Task: give the experimental result for KIO2F2 (at 530 nm, along c, 298 K).
Answer: refractive index 1.6

Q: What refractive index has been measured for CdTe (ceramic, at 5000 nm)?
A: 2.7.

Task: give the experimental result for NaMnOHPO4(H2O)2 (at 589 nm, least principal value).
Answer: refractive index 1.7

Q: What refractive index has been measured for BaTiO3 (at 589 nm, biaxial crystal, least principal value, 388 K)?
A: 2.5.

Task: give the experimental result for Al (film, at 578 nm).
Answer: refractive index 0.93

Task: give the experimental result for AlN (at 3e+06 nm, millimetre-wave).
Answer: refractive index 2.9

Q: What refractive index has been measured for Ba(UO2)2(PO4)2(H2O)10 (at 589 nm, uranocircite II, middle principal value)?
A: 1.6.

Task: give the experimental result for Ba0.7Sr0.3TiO3 (film, at 632.8 nm, TM modes, 620 nm epitaxial film on MgO(001), strained, along c).
Answer: refractive index 2.2

Q: What refractive index has been measured for ZnTe (at 690 nm, cubic (-43m))?
A: 2.9.

Task: give the experimental result for SiO2 (amorphous, at 2310 nm, fiber core).
Answer: refractive index 1.4

Task: give the experimental result for Zn (at 690 nm).
Answer: refractive index 2.6

Q: What refractive index has been measured for Al2O3 (at 546.1 nm, sapphire, birefringent, 298 K)?
A: 1.8.

Q: What refractive index has been measured for Sm(NO3)3(H2O)6 (at 589 nm, least principal value)?
A: 1.5.

Q: What refractive index has been measured for CdS (at 535 nm, along c)?
A: 2.6.

Task: give the experimental result for LiNbO3 (at 1014 nm, in the basal plane).
Answer: refractive index 2.2

Q: What refractive index has been measured for Al2SiO5 (at 589 nm, kyanite, Cr-bearing, greatest principal value)?
A: 1.7.